Measured properties

Experiment gives KAl3Si3O10(OH)2 (muscovite, 298 K) an elastic constant C12 of 48 GPa. Experiments find that Na (Im-3m, bcc, 298 K) has an elastic constant C12 of 6.2 GPa. Experiment gives ZnS (P63mc, wurtzite) an elastic constant C12 of 60.2 GPa. Experiment gives Cs (cubic, 78 K) an elastic constant C12 of 2.06 GPa. Experiments find that KBr has an elastic constant C12 of 5.4 GPa. Experiments find that Si (Fd-3m, diamond cubic, p-type, 410 ohm cm, 298 K) has an elastic constant C12 of 63.9 GPa. Experiment gives RbI (120 K) an elastic constant C12 of 3.14 GPa. Experiment gives CaAl2Si2O8 (anorthite, treated as monoclinic, 298 K) an elastic constant C12 of 66 GPa. Experiments find that MgO (Fm-3m, NaCl type, 298 K) has an elastic constant C12 of 95.08 GPa. Experiments find that Sr(NO3)2 (cubic, 293 K) has an elastic constant C12 of 29.21 GPa. Experiment gives Zn (hexagonal, adiabatic, 298 K) an elastic constant C12 of 34 GPa. Experiments find that Fe2SiO4 (fayalite, average of four dynamical data sets, 298 K) has an elastic constant C12 of 94 GPa.